composition	unit cell (measured)
Al2Au (specimen composition Al1.95Au, 293 K)	a = 5.997 Å
PbBi4Te7 (P-3m1, GeSb4Te7 type, trigonal)	a = 4.42 Å
VNbO4 (P42/mnm, rutile type)	a = 4.681 Å, c = 3.033 Å
Ca8H2(PO4)6(H2O)5 (octacalcium phosphate)	a = 19.87 Å, c = 6.87 Å
KAl3Si3O10(OH)2 (muscovite-2M1, 298 K)	a = 5.19 Å, b = 9 Å, c = 20.1 Å
ScCl3 (α-TiCl3 type)	a = 6.38 Å, c = 17.78 Å
Li3Cd (Fm-3m, A1)	a = 4.25 Å
PbSnS3 (orthorhombic)	c = 3.76 Å
BiOBr (tetragonal)	a = 3.923 Å, c = 8.105 Å
Nd4(GeS4)3 (hexagonal)	a = 19.24 Å, c = 7.98 Å
Y2.75Mn0.25Fe4.75Ge0.25O12 (Ia-3d, garnet)	a = 12.375 Å
K2Fe8Si6O20(OH)4 (three-layered monoclinic mica, synthetic aluminium-free biotite)	a = 5.43 Å, b = 9.4 Å, c = 30.49 Å
Cs(VO)(PO4)	a = 7.367 Å, b = 7.615 Å, c = 9.804 Å
YBa2Cu3O7 (orthorhombic Y123, oxygen deficiency below 0.5 per formula)	a = 3.827 Å, b = 3.882 Å, c = 11.682 Å
Nb3Ga (Pm-3n, A15)	a = 5.172 Å
Rb3PrF7 (cubic, (NH4)3ZrF7 type)	a = 9.518 Å
CoZnTiO4 (Fd-3m, ceramic, spinel)	a = 8.445 Å
Sb2S3 (orthorhombic)	c = 3.836 Å
MnTe2 (Pa-3, pyrite)	a = 6.951 Å
BaH2 (PbCl2 type)	a = 6.802 Å, b = 4.168 Å, c = 7.859 Å
NiMnSb (F-43m, C1b half-Heusler)	a = 5.925 Å
Sb2O5(H2O)3.67 (powder, crystalline antimonic acid (cubic), dried at room temperature)	a = 10.337 Å
NdNi0.6Ge1.4 (P6/mmm, AlB2 type)	a = 4.157 Å, c = 4.145 Å
FeTe2 (marcasite type)	b = 6.26 Å, c = 3.849 Å